Si (hydrogenated Rh-doped sample, for RhH1 complex) | experimental | defect level below the conduction band 0.14 eV
KBr (optical ionisation threshold of F' centre (halogen vacancy with two electrons), not thermal depth, for F' center) | experimental | defect level below the conduction band 0.9 eV
Si (donor, interstitial, implanted, annealed 410 C, for Li) | experimental | defect level below the conduction band 0.029 eV
Si (labelled D (electron trap), implanted impurity, for Nb) | experimental | defect level below the conduction band 0.26 eV
SiC (P63mc, 4H, electron trap, deeper of two levels, for Ti) | experimental | defect level below the conduction band 0.17 eV
SiC (P63mc, film, 4H, for Z1/2 centre (C vacancy related)) | experimental | defect level below the conduction band 0.627 eV
CdS (donor, undoped n-type, assignment to excess Cd probable, for excess Cd) | experimental | defect level below the conduction band 0.021 eV
Ge (acceptor, level E4, for Au) | experimental | defect level below the conduction band 0.043 eV
C (Fd-3m, diamond, deep donor, substitutional N (P1 center), type Ib HPHT diamond, for N) | experimental | defect level below the conduction band 1.7 eV
Ge (third acceptor level, substitutional, for Au) | experimental | defect level below the conduction band 0.05 eV
GaAs (film, EL2 deep donor (double donor), upper level, n-type OMVPE-grown, As antisite assignment most probable, for As antisite) | experimental | defect level below the conduction band 0.74 eV
GaAs (acceptor, Si on Ga site paired with interstitial O, approximate, for Si-O complex) | experimental | defect level below the conduction band 0.4 eV
GaAs (donor on As site, for S) | experimental | defect level below the conduction band 0.00587 eV
Ge (third acceptor, 2-/3-, substitutional, for Ag) | experimental | defect level below the conduction band 0.09 eV
GaAs (deep impurity level, for Cr) | experimental | defect level below the conduction band 0.7 eV
Ge (substitutional double acceptor, -/2-, n-type, Arrhenius activation energy, for Ni) | experimental | defect level below the conduction band 0.303 eV
SiC (6H, donor, second of three inequivalent lattice sites, for N) | experimental | defect level below the conduction band 0.14 eV
Si (donor, +/0 transition, interstitial boron, negative-U, for B interstitial) | experimental | defect level below the conduction band 0.13 eV
Si (single acceptor, for oxygen-vacancy pair (A center)) | experimental | defect level below the conduction band 0.17 eV
Si (double donor, ++/+, for selenium pair Se2) | experimental | defect level below the conduction band 0.3892 eV
Ge (second acceptor, -/2-, substitutional, for Ag) | experimental | defect level below the conduction band 0.29 eV
Si (acceptor, E-center, for phosphorus-vacancy complex) | experimental | defect level below the conduction band 0.4 eV
SiC (P63mc, 4H, acceptor, for Cr) | experimental | defect level below the conduction band 0.74 eV
SiC (R3m, 3.5e+17 carriers per cm³, 15R, donor, compensated n-type, for N) | experimental | defect level below the conduction band 0.04 eV
Si (donor, singly ionized charge state, for S pair) | experimental | defect level below the conduction band 0.37 eV
SiC (F-43m, 3C, donor, earlier assigned as acceptor, for W) | experimental | defect level below the conduction band 0.47 eV
GaAs (donor, Ga site, for C) | experimental | defect level below the conduction band 0.006 eV
Si (S+ level (singly ionised sulfur), donor, thermal emission activation energy, for S) | experimental | defect level below the conduction band 0.53 eV
KCl (thermal ionization energy, for F center) | experimental | defect level below the conduction band 2.05 eV
Ge (donor, optical ionisation energy, for As, 4.2 K) | experimental | defect level below the conduction band 0.014 eV
Si (approximate, for vacancy-interstitial boron pair) | experimental | defect level below the conduction band 0.4 eV
C (Fd-3m, diamond, donor, carrier activation energy, for P) | experimental | defect level below the conduction band 0.6 eV